{"formula": "(NH4)2BeF4 (220 K)", "source": "experimental", "elastic constant C33 [GPa]": 33.53}